Task: give the experimental result for GaN (acceptor, Ga site, low Mg concentration, for Mg).
Answer: defect level above the valence band 208 meV

Q: What defect level above the valence band has been measured for ZnSe (film, acceptor activation energy, net acceptors 6.7e17 cm-3, annealed in Zn vapour, for N)?
A: 109 meV.